Values from experiment

- La (P63/mmc, hcp (A3), 293 K): unit cell (measured) a = 3.754 Å
- La2O2SO4 (orthorhombic): unit cell (measured) b = 4.192 Å
- HfCuSi (Co2Si type): unit cell (measured) a = 6.439 Å, c = 7.262 Å
- Ba8(BN2)5F (triclinic): unit cell (measured) a = 4.204 Å, b = 20.92 Å, c = 20.95 Å
- C60 (Pa-3, primitive cubic, orientationally ordered, 5 K): unit cell (measured) a = 14.041 Å
- ZnTe (F-43m, zincblende): unit cell (measured) a = 6.11 Å
- TiO2 (I41/amd, anatase): unit cell (measured) a = 3.78 Å, c = 9.52 Å
- VCl3 (R-3, BiI3 type): unit cell (measured) a = 6.012 Å
- Mg0.85Sn0.15 (fcc, metastable, splat-cooled, nominal alloy composition, 298 K): unit cell (measured) a = 4.516 Å
- SiO2 (α-cristobalite): unit cell (measured) a = 4.978 Å, c = 6.948 Å
- CaMgSi2O6 (diopside, at 1 atm): unit cell (measured) a = 9.746 Å, b = 8.92 Å, c = 5.252 Å
- Cu6Hg3As4S12 (R3, aktashite): unit cell (measured) a = 13.73 Å, c = 9.329 Å
- CrAlF5 (monoclinic, 298 K): unit cell (measured) a = 7.58 Å, b = 7.46 Å, c = 7.25 Å
- Ni53Mn12.5Fe12.5Ga22 (14M (7R) martensite, 300 K): unit cell (measured) a = 4.25 Å, b = 2.721 Å, c = 29.34 Å
- Co(NH4)4(P3O9)2(H2O)4: unit cell (measured) a = 8.612 Å, b = 14.698 Å, c = 8.809 Å
- Ag3Mn2Pb4Sb7As4S24 (oyonite): unit cell (measured) a = 19.181 Å, b = 12.775 Å, c = 8.179 Å
- ThCl4 (I41/amd, β): unit cell (measured) c = 7.483 Å
- Li3NpO4 (tetragonal): unit cell (measured) a = 4.485 Å, c = 8.39 Å
- PbO (P4/nmm, tetragonal): unit cell (measured) a = 3.97 Å, c = 5.02 Å
- Nd0.36Ca0.64MnO3 (polycrystal, orthorhombic): unit cell (measured) a = 5.388 Å, b = 5.361 Å, c = 7.57 Å
- ThRhGa (P-62m, Fe2P type, along a): unit cell (measured) a = 7.214 Å
- CuI (F-43m, zincblende): unit cell (measured) a = 6.08 Å
- ZnO (film, hexagonal, Al-doped, about 2% Al2O3, sputtered at room temperature): unit cell (measured) a = 3.261 Å, c = 5.203 Å
- DyOs4P12 (Im-3, filled skutterudite): unit cell (measured) a = 8.06 Å